Reported measurements

- Al (99.98% purity): density (measured) 2.7 g/cm³
- SrYb2S4 (I-43d, Th3P4 type): density (measured) 6.2 g/cm³
- Al2CO (wurtzite-type, X-ray density): density (measured) 3.09 g/cm³
- CuFe4(SO4)6(OH)2(H2O)20 (P-1, cuprocopiapite): density (measured) 2.26 g/cm³
- CuCl (γ): density (measured) 4.136 g/cm³
- Na7Al(HCO3)2(CO3)2F4 (barentsite, calculated from X-ray cell): density (measured) 2.55 g/cm³
- I2 (specific gravity at 60/60 F): density (measured) 4.93 g/cm³
- Li2SiF6(H2O)2 (285 K): density (measured) 2.3 g/cm³